Task: give the experimental result for ZnSb.
Answer: melting point 819 K

Q: What melting point has been measured for LiZnAs?
A: 1223 K.